composition & method & Seebeck coefficient [μV/K] \\
\hline
Al65Cu20Co15 (decagonal quasicrystal, along c, 298 K) & experiment & 4.5 \\
Fe (older Pb reference scale, 273 K) & experiment & 16.2 \\
Mo2.2Ru0.8Sb7 (298 K) & experiment & 62 \\
HfTe5 (orthorhombic, along a, 298 K) & experiment & 125 \\
Yb0.21Fe0.35Co3.65Sb12.4 (Im-3, 3.2e+20 carriers per cm³, filled skutterudite, n-type, 300 K) & experiment & -101.3 \\
Co3Si & experiment & -10 \\
YB12 (polycrystal, sintered, 14 to 20% porosity, 300 K) & experiment & -3.2 \\
Pd (Fm-3m, fcc) & experiment & -9.54 \\
NiB (290 K) & experiment & 2.3 \\
Pt (773 K) & experiment & -14 \\
V5O9 (metallic phase, above the metal-insulator transition) & experiment & -20 \\
Na0.7CoO2 (approximate value, metallic, 300 K) & experiment & 80 \\
Pb0.99Cd0.01Se (8.4e+19 carriers per cm³, face-centred cubic, n-type, 1% Sb-doped, 298 K) & experiment & -47 \\
Sc (P63/mmc, α (hcp), in the basal plane, 298 K) & experiment & -8.604 \\
V3N & experiment & -5.3 \\
Cs (older Pb reference scale, 273 K) & experiment & -0.9 \\